Measured properties

Experiments find that Au0.561Ag0.439 (solidus) has a melting point of 1025 °C.
Experiment gives RbUF5 (congruent) a melting point of 735 °C.
Experiment gives N2H5NO3 (solid, stable form) a melting point of 70.5 °C.
Experiments find that Hg2Na3 (incongruent) has a melting point of 121 °C.
Experiments find that As2S3 (P21/c, monoclinic) has a melting point of 300 °C.
Experiments find that CaI2 (hexagonal) has a melting point of 783 °C.
Experiments find that TaC has a melting point of 4000 °C.
Experiments find that HgTe has a melting point of 665 °C.